{"formula": "HgGa2S4 (at 1064 nm, d36, absolute value, relative to d36 of AgGaS2)", "source": "measured", "second-harmonic coefficient [pm/V]": 32}
{"formula": "KNbO3 (at 1064 nm, orthorhombic, d15)", "source": "measured", "second-harmonic coefficient [pm/V]": 12}
{"formula": "MgBaF4 (at 1064 nm, orthorhombic, d32)", "source": "measured", "second-harmonic coefficient [pm/V]": 0.037}
{"formula": "SiO2 (at 1064 nm, α-quartz, d11)", "source": "measured", "second-harmonic coefficient [pm/V]": 0.3}